Reported measurements

In the laboratory, Be3Al2Si6O18 (beryl, torsion about axis normal to c, smallest prism dimension along c, in the basal plane) shows a shear modulus of 86.6 GPa.
In the laboratory, Al (Fm-3m, fcc (A1), 298 K) shows a shear modulus of 25.99 GPa.
According to lab measurements, V (quasi-isotropic, 298 K) has a shear modulus of 47.41 GPa.
In the laboratory, Rb (body-centered cubic) shows a shear modulus of 1 GPa.
In the laboratory, SiO2 (amorphous, fused silica) shows a shear modulus of 33.4 GPa.
According to lab measurements, Cr (bcc) has a shear modulus of 117 GPa.
In the laboratory, Si (derived from measured stiffness coefficients, along [110]) shows a shear modulus of 61.7 GPa.
According to lab measurements, Mg2SiO4 (Pnma, forsterite) has a shear modulus of 81.4 GPa.
In the laboratory, Au (298 K) shows a shear modulus of 30 GPa.
According to lab measurements, Ca (348 K) has a shear modulus of 7.38 GPa.
In the laboratory, Mg1.82Fe0.18SiO4 (Fd-3m, ringwoodite, anhydrous, aggregate average) shows a shear modulus of 120 GPa.
According to lab measurements, Bi (R-3m, α-As type) has a shear modulus of 12.8 GPa.
In the laboratory, LiI (Fm-3m, polycrystal, NaCl structure, Voigt-Reuss-Hill average of single-crystal constants, 298 K) shows a shear modulus of 10.89 GPa.
In the laboratory, MgF2 (P42/mnm, rutile, Hill average from single-crystal constants, 293 K) shows a shear modulus of 54.6 GPa.
According to lab measurements, Ta (Im-3m, bcc) has a shear modulus of 64.72 GPa.
According to lab measurements, Mg2SiO4 (Pnma, forsterite (olivine), isotropic average, 298 K) has a shear modulus of 81.1 GPa.
According to lab measurements, Si (film, polycrystalline film, 296 K) has a shear modulus of 65 GPa.
In the laboratory, MgSiO3 (polycrystal, enstatite, polycrystalline average, 298 K) shows a shear modulus of 76 GPa.
In the laboratory, Mg (293 K) shows a shear modulus of 17.2 GPa.
According to lab measurements, Zn (P63/mmc, hcp (Mg type)) has a shear modulus of 34.3 GPa.
In the laboratory, Zr (polycrystal, hcp, annealed, 298 K) shows a shear modulus of 33.3 GPa.
In the laboratory, MnO (manganosite, Hill average from single-crystal moduli, 298 K) shows a shear modulus of 68.7 GPa.
According to lab measurements, CsBr (Pm-3m, CsCl structure, Hill average of single-crystal constants, 300 K) has a shear modulus of 8.81 GPa.
According to lab measurements, CaO (Fm-3m, rock salt, Hill average of single-crystal constants, 298 K) has a shear modulus of 81 GPa.